[lab-measured] K2OsNCl5 (for Os-N): bond length = 1.614 Å
[lab-measured] K2Se3 (Cmc21, for K-K): bond length = 3.72 Å
[lab-measured] Fe2SiO4 (fayalite (α, olivine), shortest at M2 site, for Fe-O): bond length = 2.066 Å
[lab-measured] Na2.9Ca0.8K0.2Al3.7Si8.3O24.2Cl0.7(CO3)0.2 (P42/n, marialite (scapolite), mean over the Si-only tetrahedral site, for Si-O): bond length = 1.608 Å
[lab-measured] MgAl2O4 (Fd-3m, spinel, tetrahedral site, for Mg-O, 1503 K): bond length = 1.928 Å
[lab-measured] CuCl2 (four short bonds of distorted octahedron, for Cu-Cl): bond length = 2.3 Å
[lab-measured] Al2SiO5 (andalusite, mean of five, M2 site, for Al-O): bond length = 1.836 Å
[lab-measured] Y3Al5O12 (8-coordinate Y, 4 shorter bonds, for Y-O): bond length = 2.303 Å
[lab-measured] Ce(IO3)4 (P42/n, tetragonal, shorter of two sets, for Ce-O): bond length = 2.31 Å
[lab-measured] CsCoCl3(H2O)2 (Pcca, orthorhombic, for Co-O): bond length = 2.07 Å
[lab-measured] NbH2 (for Nb-H): bond length = 1.98 Å
[lab-measured] Re (P63/mmc, hcp, average of the two near distances, for Re-Re, 298 K): bond length = 2.74 Å
[lab-measured] Tc8Br13(H2O)2 (P21/c, bridging Br, for Tc-Br): bond length = 2.504 Å
[lab-measured] GeO2 (quartz, tetrahedral distance, for Ge-O): bond length = 1.74 Å
[lab-measured] K1.75Pt(CN)4(H2O)1.5 (Pt-Pt spacing along stacked-anion chain, for Pt-Pt): bond length = 2.96 Å
[lab-measured] NiSb2 (Pnnm, marcasite/loellingite type, two of the six cation-anion bonds, for Ni-Sb, 298 K): bond length = 2.569 Å